{"formula": "Ta (Im-3m, bcc, adiabatic, 300 K)", "source": "measured", "elastic constant C11 [GPa]": 266.8}
{"formula": "CsBr (80 K)", "source": "measured", "elastic constant C11 [GPa]": 33.49}
{"formula": "Mo (Im-3m, bcc)", "source": "measured", "elastic constant C11 [GPa]": 465}
{"formula": "Pb (Fm-3m, fcc)", "source": "measured", "elastic constant C11 [GPa]": 46.6}
{"formula": "InP (F-43m, zinc-blende, average of three measurements, 298 K)", "source": "measured", "elastic constant C11 [GPa]": 102.2}
{"formula": "CaMoO4 (powellite, 298 K)", "source": "measured", "elastic constant C11 [GPa]": 144}
{"formula": "MgO", "source": "measured", "elastic constant C11 [GPa]": 291}
{"formula": "NaI (Fm-3m, NaCl type, adiabatic, 298 K)", "source": "measured", "elastic constant C11 [GPa]": 30.35}